composition	Debye temperature (experimental) [K]
NaCl (Fm-3m, rocksalt, zero-temperature value from experimental elastic constants, elastic)	322
Na0.88Ca0.12Al1.12Si2.88O8 (albite, elastic)	521
YCo3B2 (calorimetric)	573
Mg (room temperature fit, calorimetric, 298 K)	318
MnO (Fm-3m, NaCl structure, from measured elastic constants, elastic)	533
Si (diamond, 298 K)	692
MgFeAlO4 (Fd-3m, spinel)	500
Si (from heat capacity at T near half the Debye temperature, calorimetric)	630
TiB2	1100
RbBr (Fm-3m, rock salt, from room-temperature elastic constants, Hill average, elastic, 295 K)	133.8
Ir (low-temperature limit, calorimetric)	420
InAs (cubic)	251
Ru (low temperature limit)	600
NH4Al(SO4)2(H2O)12 (counted per ion, not per atom, elastic)	148
PbTe (powder, from fit of thermal expansion V(T), diffraction)	129
AgGaSe2	156